- Mo (film, initial heat at zero coverage, evaporated film, for H2): heat of adsorption (experimental) 40 kcal/mol
- W (initial differential heat, zero-coverage limit, for NH3): heat of adsorption (experimental) 72 kcal/mol
- W (low coverage, approximate value, for H2): heat of adsorption (experimental) 40 kcal/mol
- C (graphite, isosteric heat, zero-coverage limit, graphitized carbon black P-33 (2700 C), for N2, 77.5 to 90.1 K): heat of adsorption (experimental) 2.31 kcal/mol
- Cr2O3 (initial heat, reduced surface, for O2, 90 K): heat of adsorption (experimental) 25 kcal/mol
- Ag ((110) face, isosteric, physisorption, zero coverage, for O2): heat of adsorption (experimental) 1.8 kcal/mol
- C (powder, uncoated graphitized carbon, low coverage, for n-heptane, 373 to 423 K): heat of adsorption (experimental) 12.5 kcal/mol
- W ((144) face, for H2): heat of adsorption (experimental) 34 kcal/mol
- Fe (film, initial heat, slow chemisorption, for N2, 298 K): heat of adsorption (experimental) 40 kcal/mol
- Ir ((110) face, for CO): heat of adsorption (experimental) 37 kcal/mol
- Pd ((100) face, low coverage, dissociative adsorption, for H2): heat of adsorption (experimental) 21 kcal/mol
- Pd ((110) face, bond energy relative to gaseous O atom, for O): heat of adsorption (experimental) 99.4 kcal/mol
- Au (film, chemisorption, low coverage, for CO, 298 K): heat of adsorption (experimental) 9 kcal/mol
- C (graphite, graphitized carbon black, initial differential heat, approximate, for ethanol): heat of adsorption (experimental) 6.9 kcal/mol
- W ((100) face, for H2): heat of adsorption (experimental) 32 kcal/mol
- Ni ((111) face, fcc, for CO): heat of adsorption (experimental) 27 kcal/mol
- Ir (Fm-3m, (111) face, fcc, for N): heat of adsorption (experimental) 127 kcal/mol
- C (graphite, graphitized carbon black, initial differential heat, approximate, for n-butanol): heat of adsorption (experimental) 9.4 kcal/mol
- Cu ((100) face, approximate, for CO): heat of adsorption (experimental) 15 kcal/mol
- Fe (per N atom relative to free atom, averaged, densest face, for N): heat of adsorption (experimental) 140 kcal/mol
- W (film, constant with coverage, immobile layer, for O2, 296 K): heat of adsorption (experimental) 190 kcal/mol
- Rh (film, chemisorption, low coverage, for H2, 298 K): heat of adsorption (experimental) 28 kcal/mol
- Mo (physical adsorption, for Xe): heat of adsorption (experimental) 8 kcal/mol
- Ta (film, initial value, falls with coverage, for O2, 298 K): heat of adsorption (experimental) 212 kcal/mol